Values from experiment

By experiment, one obtains for ZnAl2O4 (Fd-3m, gahnite, specific gravity of mineral) a density of 4.55 g/cm³.

By experiment, one obtains for FeS2 (Pa-3, pyrite, rounded specific gravity of mineral) a density of 5 g/cm³.

Measurements on P4S10 (290 K) yield a density of 2.09 g/cm³.

By experiment, one obtains for Cr (bcc) a density of 7.2 g/cm³.